Laboratory data

Experiments find that YAlO3 (at 1000 nm, middle principal value, 293 K) has a refractive index of 1.9251.
Experiment gives KTa0.63Nb0.37O3 (at 633 nm, m3m) a refractive index of 2.29.
Experiments find that SiO2 (amorphous, film, at 633 nm) has a refractive index of 1.457.
Experiments find that Sr0.25Ba0.75Nb2O6 (at 630 nm, along c, 298 K) has a refractive index of 2.26.
Experiment gives CsF (at 750 nm, cubic) a refractive index of 1.474.
Experiments find that Nd2O2SO4 (at 589 nm, mean index, approximate, ±0.02) has a refractive index of 1.86.
Experiment gives CaFeSi2O6 (at 589 nm, hedenbergite, least principal value) a refractive index of 1.739.
Experiment gives (NH4)2Ca(SO4)2(H2O) (at 589 nm, koktaite, least principal value) a refractive index of 1.521.
Experiment gives Al (at 750 nm, bulk metal) a refractive index of 1.8.
Experiment gives NaF (film, at 550 nm) a refractive index of 1.3.
Experiments find that SiO2 (at 589 nm, tridymite, orthorhombic, natural, least principal value) has a refractive index of 1.477.
Experiments find that PbSO4 (at 589 nm, orthorhombic, middle principal value) has a refractive index of 1.8834.
Experiment gives ZnO (at 775 nm) a refractive index of 1.962.
Experiments find that CaPb3Al2Si10O24(OH)6 (at 589 nm, wickenburgite) has a refractive index of 1.6918.
Experiments find that Mg6Al2(OH)16CO3(H2O)4 (at 589 nm, hydrotalcite, in the basal plane) has a refractive index of 1.51.
Experiments find that ZnS (film, nominal value) has a refractive index of 2.3.
Experiment gives Mn44Zn6Mg4Fe2(AsO3)4(AsO4)6(SiO4)12(OH)36 (P6322, at 589 nm, kraisslite, in the basal plane) a refractive index of 1.805.
Experiments find that Mg6Fe2(OH)16CO3(H2O)4 (at 589 nm, pyroaurite, in the basal plane) has a refractive index of 1.564.
Experiment gives SiO2 (at 589 nm, α quartz, along c) a refractive index of 1.5533.
Experiments find that NH4H2PO4 (at 589 nm, least principal value) has a refractive index of 1.4786.
Experiments find that Na0.5K0.5NbO3 (film, at 670 nm, approximate value, along c, 298 K) has a refractive index of 2.23.
Experiments find that CdS (P63mc, at 550 nm, hexagonal (greenockite), in the basal plane) has a refractive index of 2.565.
Experiments find that K2Mg2(SO4)3 (at 589 nm) has a refractive index of 1.535.
Experiments find that GaAs has a refractive index of 3.6.